Reported measurements

## CaO (100 K)
Experimental results
elastic constant C44: 75 GPa

## SiO2 (α-quartz, 573 K)
Experimental results
elastic constant C44: 52 GPa

## Y (P63/mmc, α, hcp)
Experimental results
elastic constant C44: 25 GPa

## MgO (Fm-3m, periclase (rocksalt), adiabatic, 298 K)
Experimental results
elastic constant C44: 154 GPa

## FeGe2 (tetragonal, 293 K)
Experimental results
elastic constant C44: 57 GPa

## Mg2SiO4 (γ, ringwoodite, spinel, 298 K)
Experimental results
elastic constant C44: 126 GPa

## Ge (Fd-3m, diamond)
Experimental results
elastic constant C44: 68 GPa

## NaCl (extrapolated to 0 K, 0 K)
Experimental results
elastic constant C44: 13 GPa

## Pb (fcc, adiabatic, 293 K)
Experimental results
elastic constant C44: 14 GPa

## NaCl (Fm-3m, halite, 290 K)
Experimental results
elastic constant C44: 13 GPa

## GaAs (F-43m, zincblende, adiabatic, 298 K)
Experimental results
elastic constant C44: 59 GPa

## Al2O3 (sapphire)
Experimental results
elastic constant C44: 145 GPa

## Th (200 K)
Experimental results
elastic constant C44: 50 GPa

## SrTiO3 (cubic perovskite)
Experimental results
elastic constant C44: 122 GPa

## ZrSiO4 (zircon)
Experimental results
elastic constant C44: 114 GPa

## NaI (Fm-3m, NaCl structure, adiabatic, 298 K)
Experimental results
elastic constant C44: 7.4 GPa

## TmTe (Fm-3m)
Experimental results
elastic constant C44: 19 GPa

## Ni2MnGa (Fm-3m, L2_1)
Experimental results
elastic constant C44: 102 GPa

## Sn (tetragonal, adiabatic, 288 K)
Experimental results
elastic constant C44: 22 GPa

## LiCl (Fm-3m, NaCl structure, adiabatic, 4.2 K)
Experimental results
elastic constant C44: 27 GPa

## LiF (1023 K)
Experimental results
elastic constant C44: 49 GPa

## CaO (Fm-3m, NaCl type, adiabatic, 298 K)
Experimental results
elastic constant C44: 81 GPa

## InAs (F-43m, zincblende, n-type, at 15 MHz, 298 K)
Experimental results
elastic constant C44: 40 GPa

## ZnS (cubic)
Experimental results
elastic constant C44: 44 GPa